Reported measurements

Researchers measured Pb(Zn0.3067Nb0.6133Ti0.08)O3 ([001]-poled, multidomain, macroscopic 4mm, 298 K) and found that its piezoelectric coefficient e15 is 10.1 C/m².